Measured properties

| compound | Curie temperature [K], experimental |
|---|---|
| FeTa3S6 | 35 |
| Ni93.2Co0.5Mn6.0 (polycrystal, slowly cooled, ordered) | 570 |
| EuTiO3 (film, approximate; as-deposited epitaxial film on SrTiO3, out-of-plane lattice constant elongated 2.4%) | 2 |
| Ho (to bunched cone structure) | 20 |
| Dy (P63/mmc, hcp, ferromagnetic to antiferromagnetic transition) | 87 |
| La0.67Sr0.33MnO3 | 370 |
| Dy3Al0.5Fe4.5O12 | 490 |
| EuFe4Sb12 (Im-3, filled skutterudite) | 89 |